Measured properties

Researchers measured Ru (at 488 nm, along c) and found that its extinction coefficient is 4.33.
When Au (at 650 nm) is measured, the extinction coefficient is 3.6.
Researchers measured Cu (at 589.3 nm, bulk metal) and found that its extinction coefficient is 2.63.
When TiN (at 600 nm) is measured, the extinction coefficient is 2.75.
When Cu (at 500 nm) is measured, the extinction coefficient is 2.37.
Researchers measured Si (at 207 nm) and found that its extinction coefficient is 2.91.
When VO2 (P42/mnm, film, at 1500 nm, rutile, metallic phase, CVD at 525 °C, 0.2 L/min O2, 338 K) is measured, the extinction coefficient is 1.933.
When CsK2Sb (at 1064 nm) is measured, the extinction coefficient is 0.123.
When BN (ceramic, at 1e+06 nm, at 300 GHz, partly sample-dependent) is measured, the extinction coefficient is 0.001.
Researchers measured GaP (at 248 nm) and found that its extinction coefficient is 3.631.
When Au (film, at 2000 nm) is measured, the extinction coefficient is 11.2.
Researchers measured Ge2Sb2Te5 (film, at 780 nm, crystalline, 298 K) and found that its extinction coefficient is 3.2.